Experimental results

compound	density (experimental) [g/cm³]
BeO (bromellite, 298 K)	3.01
Na2Zn3(SiO4)2 (P1)	3.64
Na2SeO4(H2O)10	1.58
Pb2VO2(SeO3)2Cl (monoclinic, calculated from X-ray cell)	5.926